[measured] NiSO4(H2O)7 (at 486 nm, least principal value): refractive index = 1.5
[measured] Ca5(AsO3OH)2(AsO4)2(H2O)9 (P21/c, at 589 nm, guerinite, least principal value): refractive index = 1.6
[measured] Ni3(AsO4)2(H2O)8 (at 589 nm, annabergite, middle principal value): refractive index = 1.7
[measured] Na2Cr2O7(H2O)2 (at 589 nm, monoclinic, least principal value): refractive index = 1.7
[measured] Al0.03Ga0.97As: refractive index = 3.6
[measured] LiNbO3 (at 633 nm, in the basal plane, 298 K): refractive index = 2.3
[measured] SiO2 (amorphous, at 308 nm, fused silica): refractive index = 1.5
[measured] NH4H2PO4 (along c): refractive index = 1.5
[measured] ZrO2 (film, at 550 nm, substrate at 473 K): refractive index = 2
[measured] SiO2 (at 589 nm, α-tridymite, middle principal value): refractive index = 1.5
[measured] CaSO4 (anhydrite): refractive index = 1.6
[measured] Si (Fd-3m, at 10000 nm, diamond): refractive index = 3.4
[measured] Mg7(SiO4)2(OH)6 (P63, at 589 nm, phase A, least principal value): refractive index = 1.6
[measured] Na2Mg(SO4)2(H2O)5 (at 589 nm, konyaite, greatest principal value): refractive index = 1.5
[measured] Na2SO4 (Fddd, at 589 nm, thenardite, middle principal value): refractive index = 1.5
[measured] MgO (at 1000 nm): refractive index = 1.7